As measured, Nd2SiO4Se (orthorhombic, 111 K) is found to have a unit cell of a = 6.182 Å, b = 7.174 Å, c = 11.024 Å.
Y2Co2Ga (Mo2NiB2 type) was studied experimentally, and its unit cell equals a = 5.382 Å, b = 8.457 Å, c = 4.105 Å.
Fe2SiO4 (Fd-3m, spinel, 293 K) was studied experimentally, and its unit cell equals a = 8.237 Å.
Rb2GeSe4 was studied experimentally, and its unit cell equals a = 7.39 Å, b = 3.704 Å, c = 8.623 Å.
As measured, Rb0.61Mn(Fe(CN)6)0.87(H2O)1.7 (Fm-3m, cubic, 93.1 K) is found to have a unit cell of a = 10.535 Å.
LiTaO3 (rhombohedral) was studied experimentally, and its unit cell equals a = 5.153 Å, c = 13.755 Å.
As measured, Hg2ClO (terlinguaite) is found to have a unit cell of a = 12.01 Å, b = 5.91 Å, c = 9.49 Å.
As measured, In2S3 (β, tetragonal, spinel type) is found to have a unit cell of a = 7.618 Å, c = 32.33 Å.
FeSi2 (P4/mmm, α, tetragonal, Fe-deficient, many Fe vacancies) was studied experimentally, and its unit cell equals a = 2.69 Å, c = 5.14 Å.
As measured, W2C (hexagonal) is found to have a unit cell of c = 4.726 Å.
As measured, MoCl5 (monoclinic) is found to have a unit cell of a = 17.31 Å, b = 17.81 Å, c = 6.08 Å.
As measured, (PNF2)3 (orthorhombic) is found to have a unit cell of a = 6.948 Å, b = 12.19 Å, c = 8.723 Å.
As measured, BaZrO3 (Pm-3m, cubic) is found to have a unit cell of a = 4.191 Å.
Nb3Al (Pm-3n, Cr3Si type) was studied experimentally, and its unit cell equals a = 5.187 Å.
As measured, Os (293 K) is found to have a unit cell of c = 4.317 Å.
RbC48 (stage 4, two-layer repeat) was studied experimentally, and its unit cell equals c = 31.56 Å.
As measured, HfO2 (monoclinic) is found to have a unit cell of a = 5.12 Å, b = 5.17 Å, c = 5.29 Å.
MoB (I41/amd, MoB type) was studied experimentally, and its unit cell equals a = 3.11 Å.
BaTiO3 (P4mm, tetragonal perovskite) was studied experimentally, and its unit cell equals a = 3.991 Å, c = 4.028 Å.
Pb2CoTeO6 (polycrystal, monoclinic (125-210 K), 175 K) was studied experimentally, and its unit cell equals a = 5.703 Å, b = 5.655 Å, c = 7.97 Å.
Ca3Sc2Ge3O12 (Ia-3d, garnet) was studied experimentally, and its unit cell equals a = 12.512 Å.
WB (orthorhombic, NiB type) was studied experimentally, and its unit cell equals a = 3.19 Å, b = 8.4 Å, c = 3.07 Å.
Ge2Bi10Te17 (trigonal) was studied experimentally, and its unit cell equals a = 4.355 Å, c = 173.711 Å.
As measured, BeAl2O4 (chrysoberyl, Pmcn setting) is found to have a unit cell of a = 5.48 Å.
PbFCl (P4/nmm, matlockite, 299 K) was studied experimentally, and its unit cell equals a = 4.106 Å, c = 7.23 Å.
InSb (F-43m, zincblende, 298 K) was studied experimentally, and its unit cell equals a = 6.49 Å.
NH4Br (cP2) was studied experimentally, and its unit cell equals a = 4.06 Å.
As measured, EuO (Fm-3m, film, rock-salt, film on BaO buffer layer, along surface normal) is found to have a unit cell of a = 5.15 Å.
TmAu2 (I4/mmm, MoSi2 type) was studied experimentally, and its unit cell equals a = 3.648 Å, c = 8.9 Å.
As measured, Ti0.75Al0.25 (annealed at 1270 C for 3 h) is found to have a unit cell of c = 4.654 Å.
As measured, SrLaGaO4 (tetragonal) is found to have a unit cell of a = 3.843 Å, c = 12.68 Å.
As measured, Ag1.5In3.5Te6 (I-4, polycrystal, thiogallate) is found to have a unit cell of a = 6.26 Å, c = 12.52 Å.